Laboratory data

| formula | bond length [Å], lab-measured |
|---|---|
| Ge (tetrahedrally coordinated structure, for Ge-Ge) | 2.44 |
| SiO2 (fourfold-coordinated Si, for Si-O) | 1.58 |